Experimental results

composition, source, melting point [K]
"H2 (solid, deuterium, D2, room-temperature ortho-para mixture)", lab-measured, 18.73
"CoAs3 (Im-3, skutterudite)", lab-measured, 1230
N2 (high-temperature form), lab-measured, 63.14
Na2B4O7 (triclinic), lab-measured, 1016
AsF3O, lab-measured, 204.9
"Xe (solid, at saturated vapour pressure 0.816 bar)", lab-measured, 161.4
"O2 (γ, triple point, 152 Pa)", lab-measured, 54.361
FeTiO3, lab-measured, 1640
"Ar (solid, triple point)", lab-measured, 84
NaCl, lab-measured, 1070
Cu3SbSe4 (may be onset of peritectic decomposition), lab-measured, 723
NiSi (orthorhombic), lab-measured, 1273
"CdP2 (β, tetragonal)", lab-measured, 1057
Sb2Se3 (Pnma), lab-measured, 885
Sc2SiO5, lab-measured, 2223
ZrC, lab-measured, 3690
Sm (cubic), lab-measured, 1345
MgSiO3 (protoenstatite), lab-measured, 1850
GaP, lab-measured, 1738
S (crystal I), lab-measured, 388.36
N2 (solid), lab-measured, 63.18
"(Sr0.7Ce0.7Nd0.7)(Ti2.5Al0.5)O9 (perovskite, nominal composition, trace Al2Ti7O15)", lab-measured, 1646
"NiBr2 (R-3m, CdCl2 type, above the listed boiling point)", lab-measured, 1236
"PbS (Fm-3m, rock salt)", lab-measured, 1383